When CuO (tenorite, other two of four square-planar bonds, for Cu-O) is measured, the bond length is 1.96 Å.

Researchers measured ThO2 (for Th-O) and found that its bond length is 2.443 Å.

Researchers measured HgTe (F-43m, zincblende, for Hg-Te) and found that its bond length is 2.79 Å.

When La (P63/mmc, hcp, for La-La) is measured, the bond length is 3.75 Å.

When Li3N (P6/mmm, Li(1)-N, two-coordinate Li, along c, for Li-N) is measured, the bond length is 1.945 Å.

When P (black, A17, within layers, for P-P) is measured, the bond length is 2.25 Å.

Researchers measured Fe3O4 (Fd-3m, inverse spinel, tetrahedral Fe site, for Fe-O) and found that its bond length is 1.8871 Å.

When Fe2O3 (R-3c, Al2O3 type (corundum), mean distance, six-coordinate metal, for Fe-O) is measured, the bond length is 2.03 Å.

Researchers measured Ba (bcc, derived from lattice constant, for Ba-Ba) and found that its bond length is 4.352 Å.

When Ba2BiInS5 (Cmc21, shortest, for Ba-S, 293 K) is measured, the bond length is 3.156 Å.

Researchers measured Y0.8Pr0.2Ba2Cu3O7 (orthorhombic, Ba-O(2) bond, for Ba-O) and found that its bond length is 2.9869 Å.

Researchers measured FeCr2S4 (Fd-3m, daubreelite, normal spinel, for Cr-S) and found that its bond length is 2.39 Å.

When Mn (cubic, room-temperature phase, for Mn-Mn) is measured, the bond length is 2.24 Å.

Researchers measured Ag8Al6Si6O24Br2 (sodalite, for Ag-Br) and found that its bond length is 2.671 Å.

Researchers measured (NH4)2Cu(SO4)2(H2O)6 (Tutton salt, Cu-O(8), intermediate bond, for Cu-O, 298 K) and found that its bond length is 2.095 Å.

Researchers measured AuIn2 (Fm-3m, fluorite, for Au-In) and found that its bond length is 2.81 Å.

Researchers measured KAlSi3O8 (microcline, for Al-O) and found that its bond length is 1.75 Å.

When SrCO3 (Pnma, strontianite, mean of 9 distances, for Sr-O) is measured, the bond length is 2.636 Å.

Researchers measured Eu2Si2O7 (RE Di E, mean over 7-coordinated Eu site, first site, for Eu-O) and found that its bond length is 2.41 Å.

Researchers measured Co2SiO4 (Pnma, olivine, mean of SiO4 tetrahedron, for Si-O) and found that its bond length is 1.636 Å.

When Na2TiSi4O11 (narsarsukite, single longest of 6 bonds, for Ti-O) is measured, the bond length is 2.07 Å.

Researchers measured Na2CrO4 (Cmcm, form II, shorter of two Cr-O distances, for Cr-O) and found that its bond length is 1.635 Å.

Researchers measured Fe2SiO4 (Fd-3m, spinel, for Fe-O, 464 K) and found that its bond length is 2.142 Å.

Researchers measured Mn3SnC (cubic, shorter bonds, 0.67 of distribution, for Mn-Mn, 298 K) and found that its bond length is 2.769 Å.